By experiment, one obtains for V2O3 (metallic state, above 550 K, Curie-Weiss fit with constant term, for V, in the basal plane) an effective paramagnetic moment of 2.603 μB.